{"formula": "Al (bulk material)", "source": "experimental", "Young's modulus [GPa]": 63}
{"formula": "Si3N4 (298 K)", "source": "experimental", "Young's modulus [GPa]": 303}
{"formula": "SiO2 (amorphous, fiber)", "source": "experimental", "Young's modulus [GPa]": 72.4}
{"formula": "(ZrO2)0.971(Y2O3)0.029 (ceramic, tetragonal, hot pressed, 99.7% dense)", "source": "experimental", "Young's modulus [GPa]": 208.9}
{"formula": "Al (polycrystal, commercial purity, 99+% Al, annealed)", "source": "experimental", "Young's modulus [GPa]": 68.3}
{"formula": "Ag (fcc, commercially pure, 99.9+%, 293 K)", "source": "experimental", "Young's modulus [GPa]": 80.7}
{"formula": "Ge33As12Se55 (amorphous)", "source": "experimental", "Young's modulus [GPa]": 22.067}
{"formula": "SiC (ceramic, 6H, hot pressed, 92% 6H with minor other polytypes, minimal porosity)", "source": "experimental", "Young's modulus [GPa]": 437}